Values from experiment

AlB12 (α, optical absorption, 300 K) was studied experimentally, and its optical gap equals 1.9 eV. As measured, BaTaO2N (powder, perovskite-type, diffuse reflectance) is found to have an optical gap of 2.0 eV. MoSe2 (monolayer, direct) was studied experimentally, and its optical gap equals 1.58 eV. As measured, ZnO (powder, diffuse reflectance) is found to have an optical gap of 3.24 eV. ZnO (film, 0.5% Ti-doped, sol-gel, annealed at 400 C in air) was studied experimentally, and its optical gap equals 3.35 eV. As measured, ZrSe2 (nominal composition, actually Se-deficient, optical measurements) is found to have an optical gap of 1.2 eV. CdS (film, absorption threshold) was studied experimentally, and its optical gap equals 2.4 eV. As measured, NaLa(WO4)2 (powder, UV absorption spectroscopy) is found to have an optical gap of 4.07 eV. As measured, As2Se3 (photon energy where absorption coefficient is 100 cm-1, 298 K) is found to have an optical gap of 1.78 eV. As measured, Pb4S3I2 (orthorhombic, direct transition; high-pressure phase, quenched) is found to have an optical gap of 1.84 eV. MgO (band gap or two-photon absorption threshold) was studied experimentally, and its optical gap equals 7.3 eV. Ba0.88Ca0.12Zr0.12Ti0.88O3 (ceramic, direct-gap Tauc plot, UV-visible Tauc plot) was studied experimentally, and its optical gap equals 3.15 eV. Cu0.1750In0.3305S0.1105Se0.3840 (film, chalcopyrite, direct, nanocrystalline 5-11 nm, p-type, off-stoichiometric EDAX composition, Tauc plot) was studied experimentally, and its optical gap equals 1.39 eV. As measured, Ga2O3 (β, polarised absorption edge, E parallel to b, along b) is found to have an optical gap of 4.9 eV. As measured, TiO2 (sol-gel, nanostructured, diffuse reflectance Tauc plot) is found to have an optical gap of 2.99 eV. As measured, K0.46Bi0.46Ba0.08TiO3 (ceramic, direct, (αhν)^2 plot, UV-visible Tauc plot) is found to have an optical gap of 3.05 eV.